Measured properties

composition, source, activation energy of diffusion [kJ/mol]
"Ag0.9952Sn0.0048 (polycrystal, for Ag, 973 to 1123 K)", experimental, 171
"Fe (Fm-3m, γ, for V)", experimental, 252
"U (γ, chemical diffusion, up to solubility limit, for Ce, 1073 to 1273 K)", experimental, 278
"Al (Fm-3m, fcc, for Al)", experimental, 126
"Ti (polycrystal, β, for W, 1173 to 1523 K)", experimental, 184
"Ni0.53Sb0.47 (polycrystal, γ, for Sb, 1150 to 1373 K)", experimental, 258
SnO2 (for Sn), experimental, 528
"Fe (Im-3m, bcc, paramagnetic state, for W)", experimental, 287
"Cu (interdiffusion, dilute limit, for Sb, 919 to 1040 K)", experimental, 185
"Fe (bcc, lattice self-diffusion, for Fe)", experimental, 240
"GaSb (for Sb, 920 to 970 K)", experimental, 333
"Fe (γ, interdiffusion, 0.6-4.6 at.% As, for As)", experimental, 247